Reported measurements

Task: give the experimental result for Ga0.6Bi1.8Fe0.6SbO7 (Fd-3m, pyrochlore).
Answer: band gap 2.0 eV

Q: What band gap has been measured for TeI (P-1, α, direct, optical absorption, 300 K)?
A: 1.32 eV.

Task: give the experimental result for Ge30P16Te8 (298 K).
Answer: band gap 0.62 eV

Q: What band gap has been measured for CuN3?
A: 4.17 eV.

Q: What band gap has been measured for InAs0.35Sb0.65 (direct, 298 K)?
A: 0.1 eV.

Task: give the experimental result for Na2Ga2SnS6 (α, orthorhombic).
Answer: band gap 2.29 eV

Q: What band gap has been measured for Tl6SI4?
A: 2.1 eV.

Task: give the experimental result for ZnS (F-43m, zinc blende, direct, bulk).
Answer: band gap 3.68 eV

Task: give the experimental result for CdTe (F-43m, zincblende, direct).
Answer: band gap 1.59 eV

Task: give the experimental result for ZnO (intrinsic ZnO).
Answer: band gap 3.37 eV

Q: What band gap has been measured for AlSb (F-43m, zinc blende, indirect, 0 K)?
A: 1.69 eV.

Task: give the experimental result for InAs (direct, 0 K).
Answer: band gap 0.41 eV